Iron orthotitanate has a bandgap of 2.12 eV.

CBTi (CaBi₄Ti₄O₁₅) is known to have a bandgap of 3.36 eV.